Laboratory data

| composition | density [g/cm³], experimental |
|---|---|
| Be (fiber) | 1.9 |
| Pb5(AsO4)3Cl (mimetite) | 7.1 |
| Os (P63/mmc, hcp, 293 K) | 22.7 |
| Cs4Ge2S8 (monoclinic, calculated from lattice parameters) | 3.45 |
| Na4P2O6(H2O)10 (298 K) | 1.823 |
| Pd (fcc, 293 K) | 12 |
| LaNiO3 (rhombohedral) | 7.219 |
| Se (β, monoclinic, 298 K) | 4.47 |
| Th2N2Bi (I4/mmm, U2N2Sb type, body-centered tetragonal, X-ray density) | 10.3 |
| Tl2O3 (amorphous, 294 K) | 9.65 |
| Be (fibre or wire, given as specific gravity) | 1.83 |
| CaMgSi2O6 (diopside, given as specific gravity) | 3.278 |
| ZrO2 (ceramic, sintered, approximate, 298 K) | 6 |
| (Na2O)0.30(B2O3)0.70 (amorphous, annealed glass, batch composition) | 2.34 |
| Ca4B8O15Cl2(H2O)22 (hydrochlorborite) | 1.83 |
| Cu2BaGeS4 (trigonal, experimental density) | 4.32 |
| Mn5Si3 (P63/mcm, hexagonal) | 6.01 |
| CdSe | 5.66 |
| H2SeO4(H2O) | 2.63 |
| CeSr(CO3)2(OH)(H2O) (Pnma, ancylite-(Ce)) | 4.15 |
| Cu (fibre or wire) | 8.9 |
| CoAsS (cobaltite, mineral, specific gravity) | 6.3 |
| NiMn3O7(H2O)3 (ernienickelite, specific gravity; minor Mg and Co substitute for Ni) | 3.84 |
| La0.8Tb0.2NbO4 (powder, monoclinic, X-ray density) | 6.058 |